Reported measurements

formula & method & refractive index \\
\hline
Zn2Fe(PO4)2(H2O)4 (at 589 nm, phosphophyllite, greatest principal value) & experiment & 1.62 \\